Experimental results

Experiments find that VN (film) has a Young's modulus of 337 GPa.

Experiments find that VC (2173 K) has a Young's modulus of 331 GPa.

Experiment gives BeO (ceramic, ceramic of density 2.80) a Young's modulus of 300 GPa.

Experiment gives Cu (oxygen-free C10100, annealed) a Young's modulus of 110.3 GPa.